ScPt₂ is a metal (Eg = 0 eV). PtGa₂ is a metallic conductor, and has no energy gap.